Experiment gives As (from specific heat at T near half the Debye temperature, calorimetric) a Debye temperature of 275 K.
Experiments find that V2AlC (211 MAX phase, calorimetric) has a Debye temperature of 681 K.
Experiment gives Al2O3 (R-3c, sapphire, approximate value) a Debye temperature of 1000 K.
Experiments find that CaF2 has a Debye temperature of 508 K.